Reported measurements

Experiments find that Be3Al2Si6O18 (P6/mcc, beryl, adiabatic) has an elastic constant C11 of 280 GPa. Experiments find that NH4Cl (solid, 210 K) has an elastic constant C11 of 44.53 GPa. Experiments find that Cu0.773Zn0.227 (300 K) has an elastic constant C11 of 144.7 GPa. Experiment gives Na (300 K) an elastic constant C11 of 7.3 GPa. Experiments find that BaF2 (298 K) has an elastic constant C11 of 91.99 GPa. Experiment gives MgO (Fm-3m, rocksalt) an elastic constant C11 of 294 GPa. Experiment gives MgGa2O4 (Fd-3m, spinel, 295 K) an elastic constant C11 of 280.18 GPa. Experiment gives Ni2MnGa (Fm-3m, L2_1 austenite, near-stoichiometric, 300 K) an elastic constant C11 of 136 GPa. Experiments find that Ni (fcc) has an elastic constant C11 of 249 GPa. Experiment gives InSb (F-43m, zinc blende, 300 K) an elastic constant C11 of 66.08 GPa. Experiments find that Cd has an elastic constant C11 of 115 GPa. Experiments find that NaCl has an elastic constant C11 of 49.3 GPa. Experiments find that SmS (Fm-3m, cubic) has an elastic constant C11 of 120 GPa. Experiments find that Al2O3 (trigonal (-3m)) has an elastic constant C11 of 496 GPa. Experiment gives Cu (cubic, 298 K) an elastic constant C11 of 168.4 GPa. Experiments find that AlPO4 (berlinite) has an elastic constant C11 of 69.3 GPa.